Reported measurements

By experiment, one obtains for Cu (commercial purity Cu-ETP) a thermal conductivity of 385 W/(m K).
Measurements on Al2O3 (sapphire, doped with 0.1 wt% Ti) yield a thermal conductivity of 28 W/(m K).
By experiment, one obtains for ZnSe (polycrystal, hot-pressed Irtran window material, 327 K) a thermal conductivity of 13 W/(m K).
By experiment, one obtains for Ir (273 to 373 K) a thermal conductivity of 146 W/(m K).
Measurements on Fe (873 K) yield a thermal conductivity of 39.4 W/(m K).
By experiment, one obtains for U (high purity, 4 K) a thermal conductivity of 4.5 W/(m K).
Measurements on W (873 K) yield a thermal conductivity of 125 W/(m K).
Measurements on Sn (pure, 373 K) yield a thermal conductivity of 58.8 W/(m K).
By experiment, one obtains for Al2O3 (ceramic, 99% alumina, 300 to 600 K) a thermal conductivity of 24 W/(m K).
By experiment, one obtains for Nd2Zr2O7 (Fd-3m, pyrochlore, 1473 K) a thermal conductivity of 1.6 W/(m K).
By experiment, one obtains for LaB6 a thermal conductivity of 45 W/(m K).
Measurements on BeAl2O4 (Pnma, chrysoberyl, alexandrite host, listed as undoped) yield a thermal conductivity of 28 W/(m K).
Measurements on Co (300 K) yield a thermal conductivity of 99 W/(m K).
Measurements on ZrN yield a thermal conductivity of 20.5 W/(m K).
By experiment, one obtains for Ti3SiC2 (1300 K) a thermal conductivity of 33 W/(m K).
Measurements on Lu (polycrystal, 273.2 K) yield a thermal conductivity of 17 W/(m K).
By experiment, one obtains for Si3N4 a thermal conductivity of 18.5 W/(m K).
By experiment, one obtains for CaCO3 (R-3c, calcite, in the basal plane, 673 K) a thermal conductivity of 2.05 W/(m K).
By experiment, one obtains for AlN (ceramic, typical value, 298 K) a thermal conductivity of 180 W/(m K).
Measurements on SiO2 (quartz, along c) yield a thermal conductivity of 10.66 W/(m K).
By experiment, one obtains for SiO2 (amorphous, 1273 K) a thermal conductivity of 2.1 W/(m K).
By experiment, one obtains for Si (293 K) a thermal conductivity of 153 W/(m K).
Measurements on Mg2Si (lattice part, approximate, 298 K) yield a thermal conductivity of 9 W/(m K).
By experiment, one obtains for PbS (natural, 1.48e17 cm-3 at 300 K, 100 K) a thermal conductivity of 5.5 W/(m K).
Measurements on Cu0.973Sn0.027 (293 K) yield a thermal conductivity of 80 W/(m K).
Measurements on Zn (473 K) yield a thermal conductivity of 112 W/(m K).
By experiment, one obtains for SiC (polycrystal, CVD material) a thermal conductivity of 145 W/(m K).
Measurements on Sm (298 K) yield a thermal conductivity of 13.4 W/(m K).
By experiment, one obtains for Pu (polycrystal, 373.2 K) a thermal conductivity of 8 W/(m K).
Measurements on Bi2S3 (polycrystal, orthorhombic, lattice part, doped with 0.5 wt% SnCl4, n-type, sintered, 673 K) yield a thermal conductivity of 0.53 W/(m K).
By experiment, one obtains for Si (film, n-type doped polysilicon film) a thermal conductivity of 29 W/(m K).
By experiment, one obtains for LiF (isotopically pure 7Li, 273 K) a thermal conductivity of 10 W/(m K).